Measured properties

In the laboratory, AgCl (cation Frenkel pair, for Ag) shows a Frenkel pair formation energy of 1.49 eV.